[measured] PbMoO4: elastic constant C13 = 52 GPa
[measured] CdS (hexagonal (6mm)): elastic constant C13 = 46.4 GPa
[measured] Cd: elastic constant C13 = 40 GPa
[measured] MgSiO3 (enstatite, orthorhombic pyroxene, 298 K): elastic constant C13 = 54 GPa
[measured] Re (P63/mmc, hcp, 298 K): elastic constant C13 = 206 GPa
[measured] Zn (P63/mmc, hcp, 298 K): elastic constant C13 = 50.1 GPa
[measured] PbTiO3 (tetragonal): elastic constant C13 = 70 GPa
[measured] Sn (I41/amd, β-Sn (white), 300 K): elastic constant C13 = 35.78 GPa